{"formula": "Cr (film, at 900 nm, normal incidence, mirror coating)", "source": "experimental", "reflectance [%]": 61}
{"formula": "Cu (at 1400 nm)", "source": "experimental", "reflectance [%]": 95}
{"formula": "Hg3(CO3)(OH)(H2O)2 (Pbca, at 470 nm, peterbaylissite, R2, higher of two polarised values, in air)", "source": "experimental", "reflectance [%]": 12.15}
{"formula": "Tl4Hg3Sb2As8S20 (at 640 nm, vrbaite, R1, lower of two polarised reflectances)", "source": "experimental", "reflectance [%]": 27.1}